Laboratory data

RbI (Fm-3m, B1, 298.15 K) | measured | standard entropy 118.4 J/(mol K)
Se (298 K) | measured | standard entropy 42.27 J/(mol K)
NpO2 (cubic, 298 K) | measured | standard entropy 83 J/(mol K)
PbO (Pbcm, massicot, 298.15 K) | measured | standard entropy 68.7 J/(mol K)